K2SO4 (specific gravity) by measurement -> density 2.662 g/cm³
BN (F-43m, zincblende) by measurement -> density 3.43 g/cm³
Ta2C by measurement -> density 15.2 g/cm³
Be (metal fibre) by measurement -> density 1.83 g/cm³
FePSe (P21/c, arsenopyrite type, 298 K) by measurement -> density 6.2 g/cm³
PuAl3 (cubic, form stable above 1483 K) by measurement -> density 6.862 g/cm³
Cd3PCl3 (P-3, powder, trigonal) by measurement -> density 4.4 g/cm³
TiO2 (rutile) by measurement -> density 4.3 g/cm³
LaB6 (288 K) by measurement -> density 4.61 g/cm³
K2S2O6 (trigonal) by measurement -> density 2.278 g/cm³
Nb (relative density) by measurement -> density 8.57 g/cm³
Cd (initial density of shock-wave samples) by measurement -> density 8.64 g/cm³
Pb (Fm-3m, fcc) by measurement -> density 11.36 g/cm³
AlTiNbMo (bcc) by measurement -> density 6.5 g/cm³
ZrO2 (P21/c, baddeleyite) by measurement -> density 5.89 g/cm³
SiO2 (amorphous, fused silica, fibre or wire, from specific gravity) by measurement -> density 2.2 g/cm³